(NH4)2Ca(HPO4)2(H2O) (mundrabillaite) by measurement -> density 2.05 g/cm³